Reported measurements

formula	resistivity (measured) [μΩ cm]
Pt0.697Ir0.303 (293 K)	33
Cu (770 K)	4.6